ScB2 (ceramic, hot-pressed, 293 to 1073 K) | experimental | linear thermal expansion coefficient 9.48 10⁻⁶/K